{"formula": "MgF2 (at 273 or 293 K, in the basal plane)", "source": "experimental", "linear thermal expansion coefficient [10⁻⁶/K]": 8.9}
{"formula": "H2 (P63/mmc, hcp, parahydrogen, in equilibrium with vapor, along c, 5 K)", "source": "experimental", "linear thermal expansion coefficient [10⁻⁶/K]": 33}
{"formula": "Ce0.1Zr0.9O2 (powder, tetragonal, along c, 573 K)", "source": "experimental", "linear thermal expansion coefficient [10⁻⁶/K]": 13.1}
{"formula": "Th (100 K)", "source": "experimental", "linear thermal expansion coefficient [10⁻⁶/K]": 8.7}
{"formula": "SiO2 (amorphous, fused quartz glass, 273 to 303 K)", "source": "experimental", "linear thermal expansion coefficient [10⁻⁶/K]": 0.42}
{"formula": "FeCr2O4 (chromite, 298 to 773 K)", "source": "experimental", "linear thermal expansion coefficient [10⁻⁶/K]": 8.22}
{"formula": "Ca (polycrystal, 293 to 373 K)", "source": "experimental", "linear thermal expansion coefficient [10⁻⁶/K]": 25.2}
{"formula": "Ag (700 K)", "source": "experimental", "linear thermal expansion coefficient [10⁻⁶/K]": 22.6}
{"formula": "Ti (293 K)", "source": "experimental", "linear thermal expansion coefficient [10⁻⁶/K]": 7.9}
{"formula": "Y2SiO5 (along b, 100 K)", "source": "experimental", "linear thermal expansion coefficient [10⁻⁶/K]": 2.4}
{"formula": "NpO2 (298 K)", "source": "experimental", "linear thermal expansion coefficient [10⁻⁶/K]": 8.4}
{"formula": "CaMgSi2O6 (diopside, along a, 297 to 1273 K)", "source": "experimental", "linear thermal expansion coefficient [10⁻⁶/K]": 7.8}
{"formula": "Ni (polycrystal, electroformed, 99.8% pure, 273 to 373 K)", "source": "experimental", "linear thermal expansion coefficient [10⁻⁶/K]": 13.5}
{"formula": "Si3N4 (ceramic, β, hot-pressed, near-zero porosity)", "source": "experimental", "linear thermal expansion coefficient [10⁻⁶/K]": 3.28}
{"formula": "La0.65Sr0.3MnO3 (ceramic, average; oxygen content 3-delta, 298 to 1273 K)", "source": "experimental", "linear thermal expansion coefficient [10⁻⁶/K]": 12.3}
{"formula": "Cu (polycrystal, annealed)", "source": "experimental", "linear thermal expansion coefficient [10⁻⁶/K]": 16.9}
{"formula": "SiO2 (SSZ-23 zeolite, pure-silica zeolite, mean linear, 323 to 773 K)", "source": "experimental", "linear thermal expansion coefficient [10⁻⁶/K]": -10.3}
{"formula": "Tm (293 K)", "source": "experimental", "linear thermal expansion coefficient [10⁻⁶/K]": 12}
{"formula": "Pd (300 K)", "source": "experimental", "linear thermal expansion coefficient [10⁻⁶/K]": 12.48}
{"formula": "B4C (298 to 2773 K)", "source": "experimental", "linear thermal expansion coefficient [10⁻⁶/K]": 7.08}
{"formula": "ZnS (F-43m, zincblende, nominal 20-1000 C mean, from bond distances, 293 to 1273 K)", "source": "experimental", "linear thermal expansion coefficient [10⁻⁶/K]": 9}
{"formula": "K (298 K)", "source": "experimental", "linear thermal expansion coefficient [10⁻⁶/K]": 83.3}
{"formula": "CsF (Fm-3m, NaCl structure, 283 K)", "source": "experimental", "linear thermal expansion coefficient [10⁻⁶/K]": 33.8}
{"formula": "ZrSiO4 (zircon, 473 to 1273 K)", "source": "experimental", "linear thermal expansion coefficient [10⁻⁶/K]": 5.5}